{"formula": "CsAl(SO4)2(H2O)12 (alum)", "source": "lab-measured", "elastic constant C11 [GPa]": 31.15}
{"formula": "Cu (average of literature values, 298 K)", "source": "lab-measured", "elastic constant C11 [GPa]": 169.1}
{"formula": "Mg0.9865In0.0135 (P63/mmc, hcp, adiabatic, 298 K)", "source": "lab-measured", "elastic constant C11 [GPa]": 59.55}
{"formula": "NaCl (298 K)", "source": "lab-measured", "elastic constant C11 [GPa]": 48.6}
{"formula": "PbF2 (Fm-3m, CaF2 type, 298 K)", "source": "lab-measured", "elastic constant C11 [GPa]": 93.4}
{"formula": "GaN (298 K)", "source": "lab-measured", "elastic constant C11 [GPa]": 390}
{"formula": "TiO2 (P42/mnm, rutile, 298 K)", "source": "lab-measured", "elastic constant C11 [GPa]": 269}
{"formula": "Al (cubic, 298 K)", "source": "lab-measured", "elastic constant C11 [GPa]": 106.75}
{"formula": "Tl (300 K)", "source": "lab-measured", "elastic constant C11 [GPa]": 40.8}
{"formula": "ZnSO4(H2O)7 (orthorhombic, 298 K)", "source": "lab-measured", "elastic constant C11 [GPa]": 33.2}
{"formula": "Ti (hexagonal, 623 K)", "source": "lab-measured", "elastic constant C11 [GPa]": 144.2}
{"formula": "SrTiO3 (cubic, 298 K)", "source": "lab-measured", "elastic constant C11 [GPa]": 318}
{"formula": "AgBr (Fm-3m, rock-salt, 300 K)", "source": "lab-measured", "elastic constant C11 [GPa]": 56.3}
{"formula": "CsBr (adiabatic, 77 K)", "source": "lab-measured", "elastic constant C11 [GPa]": 33.43}
{"formula": "InSb (293 K)", "source": "lab-measured", "elastic constant C11 [GPa]": 67.2}
{"formula": "K (Im-3m, bcc, 298 K)", "source": "lab-measured", "elastic constant C11 [GPa]": 3.7}